Experimental results

## CePt4Ge12 (Im-3, filled skutterudite, Curie-Weiss fit above 200 K, for Ce)
Measured results
effective paramagnetic moment: 2.58 μB

## NdMn6Ge6 (for Mn)
Measured results
effective paramagnetic moment: 3.16 μB

## NdRu4Sb12 (Im-3, filled skutterudite, Curie-Weiss fit above 50 K, for Nd)
Measured results
effective paramagnetic moment: 3.45 μB

## MnBr2 (for Mn, 300 K)
Measured results
effective paramagnetic moment: 5.82 μB

## Ti(NH3)6Cl3 (for Ti, 300 K)
Measured results
effective paramagnetic moment: 1.8 μB

## LaMn0.2Ni0.8O3 (average per Mn or Ni atom)
Measured results
effective paramagnetic moment: 2.91 μB

## ReI4 (nearly amorphous sample, for Re)
Measured results
effective paramagnetic moment: 0.9 μB

## La0.6Sr1.4CoO4 (powder, K2NiF4 type, Curie-Weiss fit below 500 K, for Co)
Measured results
effective paramagnetic moment: 2.95 μB

## Au0.966Co0.034 (for Co)
Measured results
effective paramagnetic moment: 4.28 μB

## GdCu2 (for Gd)
Measured results
effective paramagnetic moment: 8.4 μB

## La2NiO4 (for Ni, 100 to 300 K)
Measured results
effective paramagnetic moment: 3.5 μB

## Eu4Au (amorphous, splat-cooled foil, high-temperature Curie-Weiss fit, for Eu)
Measured results
effective paramagnetic moment: 8.4 μB

## NdS1.45 (1e+20 carriers per cm³, for Nd)
Measured results
effective paramagnetic moment: 3.49 μB

## ErCu2In (Fm-3m, L2_1 (Heusler), for Er)
Measured results
effective paramagnetic moment: 9.63 μB

## DyCoSi3 (for Dy)
Measured results
effective paramagnetic moment: 10.11 μB

## Cs2ReCl6 (for Re, 300 K)
Measured results
effective paramagnetic moment: 3.35 μB